Laboratory data

compound	Debye temperature (experimental) [K]
Mo (bcc, mean value)	380
Co (from specific heat below 20 K, calorimetric)	443
Ru (Debye fit near T = 0.3 theta, calorimetric)	600
N (solid)	68
ZrZn2 (amorphous, as-sputtered, pressed pellet, non-magnetic, calorimetric)	198
Ag (limit T to 0 K, calorimetric, 0 K)	226.2
Ni (from specific heat at very low temperatures, calorimetric)	440
Pb (average value)	86
LiF (from liquid-helium-range heat capacity, calorimetric)	732
Ti0.8619Cr0.1381 (Im-3m, β (bcc), from VRH-averaged elastic constants, brine quenched, elastic)	345
Fe2SiO4 (elastic, 300 K)	511
FeSb2 (Pnnm, polycrystal, marcasite, from Mössbauer centre shift, Fe site)	372